PbU4O13(H2O)5 (fourmarierite, given as specific gravity) by measurement -> density 6.05 g/cm³